Laboratory data

[experimental] La1.83Sr0.17CuO4 (zero field): superconducting temperature = 36.3 K
[experimental] Ir2Sr: superconducting temperature = 5.7 K
[experimental] Ag1.2Mo6Se8 (Chevrel phase, rhombohedral): superconducting temperature = 5.9 K
[experimental] Zn (zero field, SRD1000 reference sample): superconducting temperature = 0.85 K
[experimental] TlBa2Ca3Cu4O11 (Tl-1234, highest reported, ideal formula): superconducting temperature = 127 K
[experimental] HfRe2 (Laves): superconducting temperature = 5.6 K
[experimental] Nb: superconducting temperature = 9.46 K
[experimental] Tl2Ba2CaCu2O8 (film, best epitaxial MOCVD films on LaAlO3): superconducting temperature = 105 K
[experimental] (Bi0.8Pb0.2)2Sr2Ca2Cu3O10 (Fmmm, highest Tc, O10+delta): superconducting temperature = 110 K
[experimental] V3PN (Cmcm, filled Re3B type): superconducting temperature = 5.6 K
[experimental] PdH: superconducting temperature = 9 K
[experimental] ZrRh (sample with 52 at% Rh): superconducting temperature = 2.4 K
[experimental] TlBaSrCuO5 (1201, oxygen content nominal): superconducting temperature = 43 K
[experimental] UPt3 (upper of two transitions, approximate): superconducting temperature = 0.54 K
[experimental] Tl2Ba2Ca2Cu3O10 (2223, nominal composition): superconducting temperature = 125 K
[experimental] Tl2Mo6Se6 (sample A, fibrous crystal bundle; Tc is sample dependent): superconducting temperature = 2.8 K
[experimental] Pt2Y3: superconducting temperature = 0.9 K
[experimental] Pd30Zr70 (amorphous): superconducting temperature = 2.63 K
[experimental] Ga (II′, metastable, after pressure of at least 35 kbar was removed): superconducting temperature = 7.5 K
[experimental] CuSSe: superconducting temperature = 2 K
[experimental] TaH0.08 (body-centred cubic): superconducting temperature = 3.26 K
[experimental] TlBa2Ca2Cu3O9 (film, epitaxial on LaAlO3, approximate): superconducting temperature = 100 K
[experimental] HgBa2CuO4 (oxygen excess delta): superconducting temperature = 99 K
[experimental] As0.33InTe0.67: superconducting temperature = 1.15 K